Reported measurements

SiC (P63mc, 4H, Si-face, monolayer graphene contact, Si sublimation, with C) by measurement -> Schottky barrier for electrons 0.49 eV
Si (n-type; average where reported values spread, with Ru, 300 K) by measurement -> Schottky barrier for electrons 0.76 eV